Reported measurements

| formula | activation energy of diffusion [eV], measured |
|---|---|
| Ni0.451Al0.549 (β, for In, 1273 to 1673 K) | 0.963 |
| ZrH1.4 (for H, 473 to 573 K) | 0.53 |
| HgTe (for In, 473 to 573 K) | 0.9 |
| GaAs (doubly positive defect term (D++), p-type dopant, for Zn) | 3.21 |
| KBr (for Pb, 548 to 673 K) | 0.91 |
| Ag (through the crystal, not grain boundary, for Ag) | 1.9514 |
| Zn (for Zn, along c, 608 to 686 K) | 0.88463 |
| Bi2O3 (doped with 1% V2O5, high-temperature range, for Bi) | 2.45 |
| InSb (for Cu, 413 to 783 K) | 0.371 |
| PbS (self-diffusion, undoped, S-excess composition (1e18 cm-3 excess S), for S, 773 to 1023 K) | 1.22 |
| Au (vacancy-assisted, for Au, 1073 K) | 1.8 |
| CuInSe2 (I-42d, chalcopyrite, reported as experimental migration energy, for Cu) | 1.05 |
| Zr (Im-3m, β, for C, 1173 to 1533 K) | 1.1578 |
| ZrSiO4 (I41/amd, zircon, for Pb, 1273 to 1773 K) | 5.7003 |
| Pd (for H) | 0.22594 |
| KCl (vacancy pair contribution only, Debye-Hückel (Lidiard) analysis, for Cl) | 2.62 |
| Mg2SiO4 (MgSiO3 buffered, for Si, along [100], 1523 to 1793 K) | 6.2 |
| CoO (polycrystal, oxygen pressure 1 atm, for Co, 1283 to 1613 K) | 1.5 |
| KCl (O2- ion, for O) | 1.25 |
| Ag (fcc, for Ag) | 1.76 |
| Si (for Sb) | 3.9 |
| Nb (bcc, high-temperature region, above about room temperature, for H) | 0.106 |
| GaAs (intrinsic, 1 atm arsenic vapour pressure, above 736 C, for Ga) | 3.71 |
| Si (intrinsic interstitial Cu+ diffusion, low boron doping (1.5e14 cm-3) p-type, for Cu) | 0.18 |
| Si (interstitial contribution to self-diffusion (D_I C_I* product), for Si) | 4.84 |
| Ag (dilute tracer, for Cu) | 2 |
| NaBr (for Na, 698 to 973 K) | 1.53 |
| PbTe (for Pb, 583 to 1093 K) | 1.51 |
| NaAlSi3O8 (plagioclase, in air, for Rb, along perpendicular to [010]) | 2.9331 |
| PbSiO3 (for Pb) | 2.6 |
| Fe0.5Co0.5 (bcc, disordered, for Fe, 1068 to 1218 K) | 2.39 |
| Si (Fd-3m, diamond, for Si, 1318 to 1663 K) | 5.02 |